Reported measurements

## InAs (for Zn)
Measured results
diffusion prefactor D0: 0.003 cm²/s

## Li2SO4 (face-centred cubic, for Ag, 863 to 1093 K)
Measured results
diffusion prefactor D0: 0.00086 cm²/s